Values from experiment

Q: What electronic permittivity has been measured for GaAs (zincblende, oscillator fit to infrared data)?
A: 11.

Q: What electronic permittivity has been measured for SiO2 (quartz, at optical frequencies, in the basal plane)?
A: 2.4.